Experimental results

Ta4.5Si (298 K) | experimental | formation enthalpy -34.4 kcal/mol
RbCNS (298 K) | experimental | formation enthalpy -54 kcal/mol
ZrCl2 (298 K) | experimental | formation enthalpy -124.3 kcal/mol
Ta2C (298 K) | experimental | formation enthalpy -47.2 kcal/mol
ZnAs2 (298 K) | experimental | formation enthalpy -7.6 kcal/mol
Fe0.95O (wüstite, 298 K) | experimental | formation enthalpy -63.44 kcal/mol
UN1.51 (298 K) | experimental | formation enthalpy -90.1 kcal/mol
SiO2 (β-cristobalite, 298 K) | experimental | formation enthalpy -209.3 kcal/mol